[measured] NaI: zone-centre LO phonon = 182 cm⁻¹